Measured properties

composition & method & standard entropy [cal/(mol K)] \\
\hline
Cu (298 K) & experiment & 7.92 \\
Cu2O (cuprite, 298 K) & experiment & 22.3 \\
NaBO2(H2O)2 (298 K) & experiment & 37 \\
MgBr2 (CdI2 type, 298 K) & experiment & 28.5 \\
Fe2(SO4)3 (298 K) & experiment & 73.5 \\
Dy (300 K) & experiment & 17.91 \\
Fe0.947O (wüstite, 298 K) & experiment & 13.7 \\
Fe2TiO4 (Fd-3m, ulvöspinel, 298.15 K) & experiment & 40.36 \\
CdTe (ZnS type, 298 K) & experiment & 22.24 \\
Pt (Fm-3m, Ag type (fcc), 298 K) & experiment & 9.95 \\
TiAl (298 K) & experiment & 12.5 \\
K2SiO3 (orthorhombic, 298 K) & experiment & 34.9 \\
InAs (298 K) & experiment & 18.1 \\
PbO (red, 298 K) & experiment & 15.9 \\
Gd (298.15 K) & experiment & 15.8 \\
PdTe (298.15 K) & experiment & 21.42 \\
Hf (α, hexagonal, 298.15 K) & experiment & 10.41 \\
SrS (298.15 K) & experiment & 16.3 \\
FeSi2 (β-lebeauite, 298 K) & experiment & 13.3 \\
TaC (S(298.15 K) - S(0 K), 298.15 K) & experiment & 10.1 \\
Fe2O3 (298 K) & experiment & 20.89 \\
PbS (galena, 298 K) & experiment & 21.8 \\
MnMoO4 (298 K) & experiment & 31.5 \\
Mo3Si (298 K) & experiment & 25.37 \\